## O2 (polycrystal, β, 34 K)
Lab-measured results
longitudinal speed of sound: 1682 m/s

## CoSb3 (skutterudite, 298 K)
Lab-measured results
longitudinal speed of sound: 4623 m/s

## Ir (Fm-3m, fcc, 293 K)
Lab-measured results
longitudinal speed of sound: 5380 m/s

## Pu (monoclinic, 303 K)
Lab-measured results
longitudinal speed of sound: 2250 m/s

## ZnO (hexagonal, point group 6mm, extensional mode)
Lab-measured results
longitudinal speed of sound: 6400 m/s

## B
Lab-measured results
longitudinal speed of sound: 15000 m/s

## AlN
Lab-measured results
longitudinal speed of sound: 10570 m/s

## ZnO (film)
Lab-measured results
longitudinal speed of sound: 6080 m/s

## Ti (293 K)
Lab-measured results
longitudinal speed of sound: 6130 m/s

## Cd3As2 (polycrystal)
Lab-measured results
longitudinal speed of sound: 3552 m/s

## Zn4Si2O7(OH)2(H2O) (hemimorphite, near a-b plane; along = direction cosines, along [0.037,-0.999,0.016], 298 K)
Lab-measured results
longitudinal speed of sound: 6512 m/s

## Ti (polycrystal, isotropic, unbounded solid, 293 K)
Lab-measured results
longitudinal speed of sound: 6070 m/s

## Zn4Si2O7(OH)2(H2O) (hemimorphite, near b-c plane; along = direction cosines, along [-0.013,0.867,0.499], 298 K)
Lab-measured results
longitudinal speed of sound: 6020 m/s

## Fe (typical value)
Lab-measured results
longitudinal speed of sound: 5900 m/s

## Mg1.8Fe0.2SiO4 (Fd-3m, ringwoodite, hydrous sample, water content not in formula, along [110])
Lab-measured results
longitudinal speed of sound: 9334 m/s

## V (Im-3m, polycrystal, bcc)
Lab-measured results
longitudinal speed of sound: 6015 m/s